[measured] Ho (P63/mmc, hcp, helical antiferromagnet at intermediate temperatures): magnetic order = ferromagnetic
[measured] MnO2 (P42/mnm, β, helical): magnetic order = antiferromagnetic
[measured] DyBa2Cu3O7 (rare-earth sublattice, for Dy): magnetic order = antiferromagnetic
[measured] La1.2Sr1.8Mn2O6.97 (ceramic, 10 K): magnetic order = ferromagnetic